{"formula": "WF6", "source": "lab-measured", "unit cell": "a = 9.422 Å, b = 8.569 Å, c = 4.98 Å"}
{"formula": "AlH3 (hexagonal)", "source": "lab-measured", "unit cell": "c = 11.81 Å"}
{"formula": "Mg0.5Bi0.8Ti0.65O3 (Pm-3m, cubic perovskite, quenched from 1100 C)", "source": "lab-measured", "unit cell": "a = 3.98 Å"}
{"formula": "Fe3O4 (298 K)", "source": "lab-measured", "unit cell": "a = 8.397 Å"}
{"formula": "NaNiF3 (orthorhombic perovskite)", "source": "lab-measured", "unit cell": "a = 5.529 Å, b = 7.695 Å, c = 5.369 Å"}
{"formula": "ZrC (precipitate in Fe-Ga-Al alloy)", "source": "lab-measured", "unit cell": "a = 4.703 Å"}
{"formula": "LuInAu2 (Fm-3m, Heusler type, cubic cell doubled relative to CsCl cell, 298 K)", "source": "lab-measured", "unit cell": "a = 6.822 Å"}
{"formula": "LiBH4 (orthorhombic, 300 K)", "source": "lab-measured", "unit cell": "a = 7.18 Å, b = 4.44 Å, c = 6.8 Å"}
{"formula": "ZnY6Si2S14 (hexagonal)", "source": "lab-measured", "unit cell": "a = 9.807 Å"}
{"formula": "Si3N4 (P63/m, β)", "source": "lab-measured", "unit cell": "a = 7.59 Å, c = 2.92 Å"}
{"formula": "Ti3In (P63/mmc, D0_19 (Ni3Sn type), 298 K)", "source": "lab-measured", "unit cell": "c = 4.76 Å"}
{"formula": "Ca10(PO4)6S (P63, apatite)", "source": "lab-measured", "unit cell": "a = 9.455 Å"}
{"formula": "BaLu2Se4 (CaFe2O4 type)", "source": "lab-measured", "unit cell": "a = 12.59 Å, b = 14.82 Å, c = 4.1 Å"}
{"formula": "Co5(OH)8OOH (double-layer, similar to C19)", "source": "lab-measured", "unit cell": "a = 3.06 Å, c = 23.4 Å"}
{"formula": "Pb(Er0.5Nb0.5)O3 (pseudomonoclinic perovskite, pseudomonoclinic perovskite subcell of orthorhombic Bmm2)", "source": "lab-measured", "unit cell": "a = 4.216 Å, b = 4.087 Å, c = 4.216 Å"}
{"formula": "AuAl (distorted MnP (B31) type)", "source": "lab-measured", "unit cell": "a = 6.415 Å, b = 3.331 Å, c = 6.339 Å"}
{"formula": "Pb14.6Sb14.4O0.2S36 (chovanite, monoclinic)", "source": "lab-measured", "unit cell": "b = 4.111 Å"}
{"formula": "Fe (Im-3m, α (bcc), ferromagnetic, slight tetragonality neglected, 298 K)", "source": "lab-measured", "unit cell": "a = 2.867 Å"}
{"formula": "Tl0.5Pb0.5Sr2Ca2Cu3O9 (tetragonal)", "source": "lab-measured", "unit cell": "a = 3.821 Å, c = 15.294 Å"}
{"formula": "Sr2CaWO6 (powder, perovskite)", "source": "lab-measured", "unit cell": "a = 5.77 Å, b = 5.852 Å, c = 8.197 Å"}
{"formula": "PbFe12O19 (P63/mmc, magnetoplumbite, along a, 298 K)", "source": "lab-measured", "unit cell": "a = 5.87 Å"}
{"formula": "EuF2 (cubic)", "source": "lab-measured", "unit cell": "a = 5.85 Å"}
{"formula": "Co13Ga2Ge6 (P63/mmc, η)", "source": "lab-measured", "unit cell": "a = 7.853 Å, c = 4.999 Å"}
{"formula": "YFeMnO4 (R-3m, (1,1)-type)", "source": "lab-measured", "unit cell": "a = 3.496 Å, c = 25.46 Å"}